CdS (film, buffer layer in solar cell, quantum efficiency spectrum) was studied experimentally, and its optical gap equals 2.4 eV.
Bi2O3 (P21/c, powder, α, microtubes, from absorption edge wavelength, UV-vis diffuse reflectance) was studied experimentally, and its optical gap equals 2.75 eV.
ZnO (film, direct, pulsed laser deposited, annealed at 373 K, Tauc plot) was studied experimentally, and its optical gap equals 3.2 eV.
As measured, Si (amorphous, film, hydrogenated (a-Si:H), plasma-deposited at 260 C, low impurity, Tauc extrapolation) is found to have an optical gap of 1.65 eV.